The conduction band of AgGaO2 (β) lies about 2.18 eV above its valence band. The band gap in CuGaTe2 amounts to about 1.23 eV.